| Compound | Band gap (eV) |
|---|---|
| CdP4 | 1.0 |
| KP15 | 1.8 |
| Ga0.51In0.49P | 1.9 |
| ZnSnP2 (chalcopyrite) | 1.66 |